compound	melting point (measured) [K]
Ni2SiO4 (olivine)	1920